Laboratory data

| formula | Seebeck coefficient [μV/K], measured |
|---|---|
| Na (273 K) | -5.8 |
| Al64Cu20Ru15Si1 (quasicrystal, 298 K) | 50 |
| Tl2Ba2Ca0.75Y0.25Cu1.88Co0.12O8 (ceramic, Tl-2212, nominal cations, 300 K) | 53 |
| Zn (along c, 373 K) | 0.8 |
| W (100 K) | -4 |
| Al (99.7% pure, 223 K) | -1.2 |
| YbAl3 (peak value, approximate temperature, 200 K) | -90 |
| Cr (100 K) | 5 |
| Yb0.40Fe0.60Co3.4Sb12 (Im-3, 2e+19 carriers per cm³, filled skutterudite, p-type, 300 K) | 62 |
| NdB6 (Pm-3m, CaB6 type) | 0.4 |
| Ni (1000 K) | -30 |
| Ni0.94Rh0.06 | -5.2 |